Measured properties

Experiment gives KCa4Si8O20F(H2O)8 (apophyllite, 298 K) a thermal conductivity of 1.4 W/(m K). Experiment gives C (diamond, type IIb, electric conductor, high purity, 300 K) a thermal conductivity of 1350 W/(m K). Experiments find that InP (cubic, 500 K) has a thermal conductivity of 32 W/(m K). Experiments find that Pd (298 K) has a thermal conductivity of 71 W/(m K). Experiments find that CaB6 has a thermal conductivity of 70 W/(m K). Experiments find that Fe (α, 298.2 K) has a thermal conductivity of 80 W/(m K). Experiments find that V (873 K) has a thermal conductivity of 34 W/(m K). Experiments find that Pb20Ge21Se59 (amorphous, bulk glass, 298 K) has a thermal conductivity of 0.4 W/(m K).